HgI2 (at 589 nm, lower of two listed values) | experimental | refractive index 2.5